{"formula": "Al (99.5% purity, 293 K)", "source": "measured", "resistivity [μΩ cm]": 2.78}
{"formula": "Au0.927Cr0.073 (resistance alloy, 2.05 wt% Cr)", "source": "measured", "resistivity [μΩ cm]": 33}
{"formula": "Al (dc conductivity, 298 K)", "source": "measured", "resistivity [μΩ cm]": 2.74}
{"formula": "TaC (Fm-3m, NaCl type)", "source": "measured", "resistivity [μΩ cm]": 15}
{"formula": "Y", "source": "measured", "resistivity [μΩ cm]": 52.9}
{"formula": "As (heading says room temperature, text says near 0 C, in the basal plane)", "source": "measured", "resistivity [μΩ cm]": 28}
{"formula": "TiB2 (along a, 293 K)", "source": "measured", "resistivity [μΩ cm]": 6.6}
{"formula": "Hg (solid, along c, 227.7 K)", "source": "measured", "resistivity [μΩ cm]": 17.7}
{"formula": "Cu (conductor grade, at least 99.90% pure, 293 K)", "source": "measured", "resistivity [μΩ cm]": 1.724}
{"formula": "Mo (ideal pure strain-free limit, residual resistivity subtracted, 273 K)", "source": "measured", "resistivity [μΩ cm]": 5.03}
{"formula": "Pt (1000 K)", "source": "measured", "resistivity [μΩ cm]": 35.473}
{"formula": "Cu0.706Zn0.294 (70 wt% Cu, 300 K)", "source": "measured", "resistivity [μΩ cm]": 6.15}